Reported measurements

compound	unit cell (measured)
ErCo4Ge2 (P42/mnm, ZrFe4Si2 type)	a = 7.217 Å, c = 3.743 Å
EuBa2Cu3O7 (orthorhombic 123)	a = 3.815 Å
Ba2In2O5 (Pm-3m, cubic perovskite, oxygen-vacancy disordered, high-temperature phase, above 1040 C)	a = 4.274 Å
(OH)2Mg7(Si4O11)2 (anthophyllite)	a = 18.52 Å, b = 18.04 Å, c = 5.27 Å